Values from experiment

## CoFe2O4 (inverse spinel, extrapolated to 0 K, 0 K)
Measured results
saturation moment per atom: 0.529 μB

## NiPdF6 (R-3, LiSbF6 type, 4.2 K)
Measured results
saturation moment per atom: 0.177 μB

## GdFe10V2 (I4/mmm, ThMn12 type, 4.2 K)
Measured results
saturation moment per atom: 0.687 μB

## Lu2Fe17
Measured results
saturation moment per atom: 1.78 μB